Researchers measured PbFCl (matlockite) and found that its density is 7.1 g/cm³.

When Ag8GeS6 (α, orthorhombic, experimental) is measured, the density is 6.21 g/cm³.

When LiAlAs2O7 (monoclinic, calculated from lattice parameters) is measured, the density is 4.146 g/cm³.

Researchers measured BeF2 (amorphous, vitreous) and found that its density is 2 g/cm³.